Laboratory data

Measurements on Na2CaAl4Si6O20(H2O)5 (gonnardite) yield a density of 2.3 g/cm³.
By experiment, one obtains for Na2V6O16(H2O)3 (P2/m, barnesite) a density of 3.15 g/cm³.
Measurements on MgO (73 K) yield a density of 3.5995 g/cm³.
Measurements on Th (298 K) yield a density of 11.73 g/cm³.
Measurements on Al (polycrystal, 99.992% Al sheet, H111 temper) yield a density of 2.7 g/cm³.
Measurements on Ca2Al2Si3O10(OH)2 (prehnite, mean specific gravity of gem material) yield a density of 2.87 g/cm³.
Measurements on MnTb2S4 (orthorhombic) yield a density of 5.47 g/cm³.
Measurements on H2O (C2/c, ice V, 98 K) yield a density of 1.23 g/cm³.
By experiment, one obtains for ZnHg4O4(CrO4) (P-1, X-ray density, 298 K) a density of 8.576 g/cm³.
Measurements on Ca1.4Na0.6P0.6Si0.4O4 (P63/mmc, α) yield a density of 3.028 g/cm³.
Measurements on Fe2O3 (γ, spinel, 293 K) yield a density of 4.89 g/cm³.
By experiment, one obtains for Na2ZrSi3O9(H2O)3 (hilairite) a density of 2.72 g/cm³.
By experiment, one obtains for Al2S3 (α, ordered-vacancy wurtzite type) a density of 2.32 g/cm³.
By experiment, one obtains for Pb5(AsO4)3Cl (mimetite, specific gravity) a density of 7.1 g/cm³.
Measurements on K2Ba4Ti4Al2Si10O36(H2O)6 (jonesite) yield a density of 3.25 g/cm³.
Measurements on Fe (annealed, 286 K) yield a density of 7.757 g/cm³.